formula, source, activation energy of diffusion [kcal/mol]
Co0.81Fe0.15Ti0.04 (for Co), experimental, 51
"Fe (Fm-3m, polycrystal, γ, Armco iron, volume diffusion, undeformed, for Cu, 1223 to 1323 K)", experimental, 69
"Al2O3 (R-3c, α, for O)", experimental, 152
NaCl (for Cl), experimental, 49